compound & method & refractive index \\
\hline
Na3AlF6 (film, cryolite, optical coating) & experiment & 1.3 \\
CaCO3 (Pnma, at 589 nm, aragonite, mean of the principal indices) & experiment & 1.633 \\
SiO2 (amorphous, at 299792 nm, at 1 THz) & experiment & 1.957 \\
Mg(NO3)2(H2O)6 (P21/c, at 589 nm, nitromagnesite, least principal value) & experiment & 1.34 \\